compound & method & density [g/cm³] \\
\hline
Cu & experiment & 8.9 \\
Er2(SO4)3(H2O)8 (directly measured density) & experiment & 3.2 \\
Ag2O (cubic, 298 K) & experiment & 7.2 \\
CuCl2(H2O)2 (Pmna, X-ray density) & experiment & 2.5 \\
Fe (Im-3m, α (bcc), 298 K) & experiment & 7.9 \\
NbBe12 (tetragonal, theoretical density) & experiment & 2.9 \\
Na3CuSnSe4 (calculated from X-ray cell, separate determination) & experiment & 4 \\
RbInAs2O7 (triclinic, calculated from unit cell) & experiment & 4.5 \\